Reported measurements

Q: What density has been measured for Mg2SiO4 (Pnma, forsterite, synthetic, from cell dimensions)?
A: 3.213 g/cm³.

Q: What density has been measured for ScP?
A: 3.364 g/cm³.

Q: What density has been measured for CaCO3 (Pnma, aragonite, from specific gravity)?
A: 2.95 g/cm³.

Q: What density has been measured for Fe2O3 (hexagonal)?
A: 5.2 g/cm³.